Laboratory data

CrTe (ferromagnetic state) was studied experimentally, and its saturation moment per atom equals 1.15 μB.
Li(Fe0.7Al0.3)5O8 (absolute saturation, 0 K) was studied experimentally, and its saturation moment per atom equals 0.0143 μB.
As measured, NiFe2O4 (net of sublattice moments) is found to have a saturation moment per atom of 0.3 μB.
Er0.95Dy0.05 (c-axis component of conical structure, along c, 4.2 K) was studied experimentally, and its saturation moment per atom equals 7.8 μB.
ErCo3B2 (in 15 T field, 4.2 K) was studied experimentally, and its saturation moment per atom equals 1.41 μB.
As measured, Cu2MnIn (Heusler, 0 K) is found to have a saturation moment per atom of 0.988 μB.
As measured, Y3Fe4.8Mn0.2O11.8F0.2 (Ia-3d, garnet, 0 K) is found to have a saturation moment per atom of 0.255 μB.
Co2MnSi (Fm-3m, L2_1 Heusler) was studied experimentally, and its saturation moment per atom equals 1.23 μB.
As measured, YCo11Ti (I4/mmm, ThMn12 type, average per 3d transition metal atom) is found to have a saturation moment per atom of 1.35 μB.
La0.95Ca0.05Cr0.3Mn0.7O3 (R-3c, polycrystal, rhombohedral perovskite, 10 K) was studied experimentally, and its saturation moment per atom equals 0.328 μB.
As measured, Ni0.75Au0.25 (quenched solid solution, from saturation magnetisation extrapolated to 0 K, 0 K) is found to have a saturation moment per atom of 0.32 μB.
As measured, FeV2O4 (spinel) is found to have a saturation moment per atom of 0.279 μB.
Cu0.5Co0.5Fe2O4 (powder, spinel, room-temperature value, 298 K) was studied experimentally, and its saturation moment per atom equals 0.34207 μB.
Sr2CrReO6 (film, double perovskite) was studied experimentally, and its saturation moment per atom equals 0.089 μB.
SmFe4Sb12 (polycrystal, filled skutterudite, at 5.5 T, sample probably Sm-deficient, 5 K) was studied experimentally, and its saturation moment per atom equals 0.041 μB.
NiFeAlO4 (Fd-3m, spinel, slowly cooled, 0 K) was studied experimentally, and its saturation moment per atom equals 0.0914 μB.
As measured, Y3AlFe4O12 (garnet) is found to have a saturation moment per atom of 0.0813 μB.
As measured, Ho0.01Gd0.98Lu0.01 (hexagonal, extrapolated to 0 K from T^(3/2) fit, 0 K) is found to have a saturation moment per atom of 7.05 μB.
As measured, Tb3Fe27.0Cr2.0H2.8 (C2/m, powder, 298 K) is found to have a saturation moment per atom of 0.948 μB.
EuO (Fm-3m, NaCl type, 0 K) was studied experimentally, and its saturation moment per atom equals 3.35 μB.
As measured, MnGe (P213, B20, approximate; field-induced technical saturation above about 13 T, helimagnet, 5 K) is found to have a saturation moment per atom of 0.95 μB.
CuNi0.5Mn1.5O4 (spinel) was studied experimentally, and its saturation moment per atom equals 0.45 μB.
As measured, LaMnO3.07 (polycrystal, orthorhombic perovskite, per Mn; cation-deficient, equal La and Mn vacancies, 5 K) is found to have a saturation moment per atom of 0.677 μB.
Co (0 K) was studied experimentally, and its saturation moment per atom equals 1.715 μB.